Experimental results

- Mn2Bi2Te5 (3d5/2, for Te): core-level binding energy (experimental) 572.36 eV
- SiO2 (amorphous, Si 2s, as-received surface, for Si): core-level binding energy (experimental) 154.8 eV
- GaN (film, (0001) face, N 1s, C 1s at 284.8 eV, p-type Mg-doped, cleaned in HCl, for N): core-level binding energy (experimental) 397.2 eV
- CuCl2 (2p3/2, for Cu): core-level binding energy (experimental) 934.4 eV
- WC (C 1s, referenced to hydrocarbon C 1s at 285.0 eV, for C): core-level binding energy (experimental) 283.1 eV
- Tm (4d5/2, for Tm): core-level binding energy (experimental) 175.5 eV
- WO3 (film, 4f5/2, W6+, approximate, for W): core-level binding energy (experimental) 37.2 eV
- Pr (5s1/2, for Pr): core-level binding energy (experimental) 38 eV
- Tm (4s1/2, for Tm): core-level binding energy (experimental) 470 eV
- Au (4f7/2, foil, for Au): core-level binding energy (experimental) 84 eV
- YBa2Cu3O7 (O 1s, for O): core-level binding energy (experimental) 528.2 eV
- Y2O3 (Y 3d5/2, reaction product at SiO2/YBa2Cu3O7-x interface, for Y, 298 K): core-level binding energy (experimental) 156.8 eV
- Ag (3d3/2, for Ag): core-level binding energy (experimental) 373.9 eV
- TiN (1s, for N): core-level binding energy (experimental) 396.7 eV
- WC (film, 4f7/2, CVD film, for W): core-level binding energy (experimental) 31.77 eV
- Ta (5s, for Ta): core-level binding energy (experimental) 68.6 eV